Measured properties

[experimental] GeO2 (P3121, α-quartz): pressure derivative of the bulk modulus = 2.2
[experimental] KCl (6-coordinate): pressure derivative of the bulk modulus = 5.4
[experimental] H2O (Pn-3m, ice VII, Birch-Murnaghan fit, extrapolated to zero pressure, 300 K): pressure derivative of the bulk modulus = 4.4
[experimental] TiO2 (P42/mnm, rutile, fit combined with static X-ray compression data): pressure derivative of the bulk modulus = 6.9
[experimental] Th (isothermal, 298 K): pressure derivative of the bulk modulus = 6.2
[experimental] Fe (ε, high-pressure phase, equation of state extrapolated to zero pressure): pressure derivative of the bulk modulus = 4.97
[experimental] FeGeO3: pressure derivative of the bulk modulus = 9.1
[experimental] MgSi2O4(OH)2 (phase D, isothermal, compression to 65 GPa, 298 K): pressure derivative of the bulk modulus = 4.89
[experimental] Ta: pressure derivative of the bulk modulus = 3.8
[experimental] Si: pressure derivative of the bulk modulus = 4.1
[experimental] Mg2SiO4 (Pnma, olivine, compression up to 16 GPa): pressure derivative of the bulk modulus = 4.2
[experimental] KCl (adiabatic, average over 0-20 kbar): pressure derivative of the bulk modulus = 4.78
[experimental] DyMn2 (Fd-3m, C15): pressure derivative of the bulk modulus = 6.1
[experimental] AgI (P63mc, B4 wurtzite, approximate value, 395 K): pressure derivative of the bulk modulus = -2
[experimental] AgI (B3, low-pressure phase): pressure derivative of the bulk modulus = 1.7
[experimental] CsI (isothermal): pressure derivative of the bulk modulus = 4.5
[experimental] RbI (298 K): pressure derivative of the bulk modulus = 5.3
[experimental] MgO (Fm-3m, periclase, adiabatic modulus, 298 K): pressure derivative of the bulk modulus = 4.49
[experimental] Al (isothermal modulus, 298 K): pressure derivative of the bulk modulus = 5.006
[experimental] Ir (Fm-3m, fcc, with bulk modulus 383 GPa, 300 K): pressure derivative of the bulk modulus = 3.1
[experimental] Mg3Al2Si3O12 (Ia-3d, garnet (pyrope)): pressure derivative of the bulk modulus = 4.5
[experimental] NaCl (halite): pressure derivative of the bulk modulus = 4
[experimental] Dy: pressure derivative of the bulk modulus = 5.1
[experimental] RbF (Fm-3m, NaCl structure, isothermal, dB_T/dP, 298 K): pressure derivative of the bulk modulus = 5.69